Reported measurements

Si (acceptor, for Mo) | experimental | defect level above the valence band 0.3 eV
InSb (F-43m, zincblende, acceptor, for Cr) | experimental | defect level above the valence band 0.07 eV
GaAs (acceptor, for Pb) | experimental | defect level above the valence band 0.12 eV
Ge (lower of two Ni levels, p-type samples, for Ni) | experimental | defect level above the valence band 0.23 eV
GaP (F-43m, zincblende, isoelectronic trap, for Bi) | experimental | defect level above the valence band 0.038 eV
CdTe (Fe2+ level, lattice relaxation included, for Fe) | experimental | defect level above the valence band 0.35 eV
GaP (acceptor, for Cu) | experimental | defect level above the valence band 0.53 eV
GaAs (V3+/V2+ transition, V on Ga site, optical ionisation onset, for V, 1.6 K) | experimental | defect level above the valence band 1.37 eV
ZnSe (donor (0/+), substitutional on cation site, for Cr) | experimental | defect level above the valence band 0.46 eV
GaAs (d4/d3 transition, Gibbs free energy, for Cr, 400 K) | experimental | defect level above the valence band 0.734 eV
Ge (substitutional acceptor, 0/-, p-type, Arrhenius activation energy, for Ni) | experimental | defect level above the valence band 0.223 eV
Si (for carbon-vacancy-multiple oxygen complex) | experimental | defect level above the valence band 0.45 eV
Cd0.9Mn0.1Te (acceptor, ionization energy, for As) | experimental | defect level above the valence band 0.12 eV
Ge (Sb co-doped, Sb between one and two times Zn concentration, for Zn) | experimental | defect level above the valence band 0.09 eV
Ge (acceptor, for Al) | experimental | defect level above the valence band 0.011 eV
InP (hole trap, Mn on In site, hole emission from Mn3+ to valence band, MOVPE-grown p-type, for Mn) | experimental | defect level above the valence band 0.25 eV
Ge (first acceptor level, for Zn) | experimental | defect level above the valence band 0.03 eV
InAs (F-43m, acceptor, for Sn) | experimental | defect level above the valence band 0.01 eV
Si (acceptor, first level (0/-), substitutional, thermal activation energy, for Zn) | experimental | defect level above the valence band 0.31 eV
SiC (P63mc, film, 4H, Fe2 level, hole trap, p-type epilayer, for Fe) | experimental | defect level above the valence band 1.46 eV
Si (level H249, fast-diffusing, for Hf) | experimental | defect level above the valence band 0.5 eV
SiC (P63mc, 4H, acceptor, deep level, for B) | experimental | defect level above the valence band 0.65 eV
C (diamond, acceptor, from temperature dependence of resistivity, for B) | experimental | defect level above the valence band 0.35 eV
Si (quenched, float zone, for Ag) | experimental | defect level above the valence band 0.38 eV
InSb (for Zn, 5 to 100 K) | experimental | defect level above the valence band 0.008 eV
GaP (F-43m, zincblende, acceptor, Ga site, for Zn) | experimental | defect level above the valence band 0.0697 eV
GaAs (simple acceptor, ionization energy, for Be) | experimental | defect level above the valence band 0.03 eV
AgGaS2 (I-42d, acceptor, Ni3+, optical ionization energy, for Ni, 20 to 300 K) | experimental | defect level above the valence band 1.3 eV
Ge (double acceptor, -/2-, for Zn) | experimental | defect level above the valence band 0.09 eV
Si (Fd-3m, diamond, shallow acceptor, for Ga) | experimental | defect level above the valence band 0.074 eV
TiO2 (rutile, V3+ impurity level, for V) | experimental | defect level above the valence band 2.3 eV
GaAs (acceptor, for Au) | experimental | defect level above the valence band 0.4 eV